## AlN (ceramic, solid-phase sintered, 293 to 1273 K)
Lab-measured results
linear thermal expansion coefficient: 5.3 10⁻⁶/K

## Cr (averaged over directions, 600 K)
Lab-measured results
linear thermal expansion coefficient: 9.1 10⁻⁶/K

## Al2O3 (along c, 1073 K)
Lab-measured results
linear thermal expansion coefficient: 8.8 10⁻⁶/K

## CrN (film)
Lab-measured results
linear thermal expansion coefficient: 9.4 10⁻⁶/K